Measured properties

K4Ce(SO4)4(H2O)3 (at 589 nm, least principal value) | lab-measured | refractive index 1.552
Rb2Cu(SO4)2(H2O)6 (at 589 nm, least principal value) | lab-measured | refractive index 1.4885
LiI (Eu-doped) | lab-measured | refractive index 1.96
K3NaFeCl6 (R-3c, at 589 nm, rinneite, in the basal plane) | lab-measured | refractive index 1.589
CoCl2(H2O)2 (at 589 nm, middle principal value) | lab-measured | refractive index 1.662
SnO2 (at 589 nm, cassiterite, least principal value) | lab-measured | refractive index 1.99
Cu3Cd2(OH)6(SO4)2(H2O)4 (at 589 nm, least principal value) | lab-measured | refractive index 1.74
BaAl3(PO4)2(OH)5(H2O) (at 589 nm, gorceixite, along c) | lab-measured | refractive index 1.63
Na3AlF6 (at 589 nm, cryolite, middle principal value) | lab-measured | refractive index 1.3389
ZnSe (infrared) | lab-measured | refractive index 2.42
SiO (amorphous, at 193 nm, 298 K) | lab-measured | refractive index 1.8
Na(NH4)(PO3OH)(H2O)4 (P-1, at 589 nm, stercorite, greatest principal value) | lab-measured | refractive index 1.468
Be2(OH)BO3 (Pbca, at 589 nm, hambergite, middle principal value) | lab-measured | refractive index 1.5873
B (at 1000 nm) | lab-measured | refractive index 3.2
Sc2O3 (at 589 nm) | lab-measured | refractive index 1.994
H2O (at 589.3 nm, ice, along c, 273 K) | lab-measured | refractive index 1.3105
InAs (F-43m, at 1240 nm, zincblende) | lab-measured | refractive index 3.5
NaAl3Si3O10(OH)2 (at 589 nm, paragonite, middle principal value) | lab-measured | refractive index 1.6
Pb2(UO2)(CO3)3 (at 589 nm, widenmannite, greatest principal value) | lab-measured | refractive index 1.945
PbSiO3 | lab-measured | refractive index 2.01
InP (F-43m, at 826.6 nm, zincblende) | lab-measured | refractive index 3.456
CaMgSiO4 (Pnma, at 589 nm, monticellite, least principal value) | lab-measured | refractive index 1.645
Ca2SiO4 (at 589 nm, β, greatest principal value) | lab-measured | refractive index 1.73
GaAs (at 600 nm) | lab-measured | refractive index 3.866